AlPO4 (at 589 nm, rhombohedral, along c, 298 K) | measured | refractive index 1.5
Ca6Si6O17(OH)2 (xocotlite, monoclinic) | measured | refractive index 1.6
Be2SiO4 (R-3, at 589 nm, phenakite, relative to air, along c) | measured | refractive index 1.7
CaWO4 (I41/a, scheelite, along c) | measured | refractive index 1.9
LiF (at 589 nm, Cr-doped) | measured | refractive index 1.4
CaFe3Si2O8(OH) (at 589 nm, ilvaite, middle principal value) | measured | refractive index 1.9
MgSO4(H2O)7 (P212121, at 589 nm, epsomite, greatest principal value) | measured | refractive index 1.5
AgCl (at 589 nm) | measured | refractive index 2.1
KH2PO4 (at 404.656 nm, relative to air, along c, 298 K) | measured | refractive index 1.5
PbCO3 (Pnma, at 589 nm, cerussite, aragonite type, vibration along a, greatest principal value) | measured | refractive index 2.1
Ge (film, infrared, transparent 1.7-100 um) | measured | refractive index 4
(NH4)2Cd2(SO4)3 (langbeinite) | measured | refractive index 1.6
SiO (amorphous, film, at 619.9 nm) | measured | refractive index 2
Al2O3 (at 1550 nm, sapphire, in the basal plane) | measured | refractive index 1.7
CaCO3 (R-3c, calcite, visible light, along c) | measured | refractive index 1.5
NaH2PO4(H2O)2 (at 671 nm, greatest principal value) | measured | refractive index 1.5
Al2O3 (within 550-650 nm, in the basal plane) | measured | refractive index 1.8
NH2SO3H (Pbca, at 546.1 nm, greatest principal value) | measured | refractive index 1.6
Ge | measured | refractive index 4
Se (at 1150 nm, trigonal, class 32, in the basal plane) | measured | refractive index 2.7
C (Fd-3m, at 600 nm, diamond, Type IIa) | measured | refractive index 2.4
C (Fd-3m, at 514.5 nm, diamond) | measured | refractive index 2.4
KNbO3 (at 632.8 nm, orthorhombic mm2, least principal value) | measured | refractive index 2.2
GaAs (at 800 nm) | measured | refractive index 3.7
NaBi(MoO4)2 (at 404.6 nm, scheelite type, along c) | measured | refractive index 2.3
InAs (at 666.6 nm) | measured | refractive index 3.9
Al2O3 (at 589 nm, γ, cubic defect spinel) | measured | refractive index 1.7
BaF2 (Fm-3m, at 404.656 nm, fluorite) | measured | refractive index 1.5
KBr (at 5000 nm) | measured | refractive index 1.5
Si (Fd-3m, at 5000 nm, diamond) | measured | refractive index 3.4
LiNbO3 (at 100000 nm, along c) | measured | refractive index 5.7
As2S3 (at 671 nm, orpiment, lithium line, middle principal value) | measured | refractive index 2.8